Q: What Knoop hardness has been measured for GaP?
A: 9 GPa.

Task: give the experimental result for InP.
Answer: Knoop hardness 5.4 GPa